Laboratory data

[measured] Pd3Pb2Se2: unit cell = c = 14.601 Å
[measured] Nd6WO12 (tetragonal): unit cell = a = 5.47 Å, c = 5.442 Å
[measured] AgFe2S3 (sternbergite): unit cell = a = 6.61 Å, b = 11.64 Å, c = 12.67 Å
[measured] Zr0.3Hf0.7MgMo3O12 (powder, orthorhombic, 298 K): unit cell = a = 9.569 Å, c = 13.186 Å
[measured] SrRuO3 (orthorhombic perovskite, 298 K): unit cell = a = 5.567 Å, b = 5.53 Å, c = 7.845 Å
[measured] MgSO4(H2O)1 (kieserite): unit cell = a = 6.88 Å, b = 7.61 Å, c = 7.53 Å
[measured] Gd1.2Mo6Se8 (powder, Chevrel, 298 K): unit cell = c = 11.86 Å
[measured] Cu2S (chalcocite, orthorhombic): unit cell = a = 11.8 Å, b = 27.3 Å, c = 13.5 Å
[measured] PrRh1.33Sn4.33 (PrRh1.33Sn4.33 type): unit cell = a = 9.693 Å
[measured] HgS (P3121, cinnabar): unit cell = a = 4.145 Å, c = 9.496 Å
[measured] Mg2GeS4 (orthorhombic): unit cell = a = 12.84 Å
[measured] Sn (I41/amd, polycrystal, tetragonal): unit cell = a = 5.837 Å, c = 3.184 Å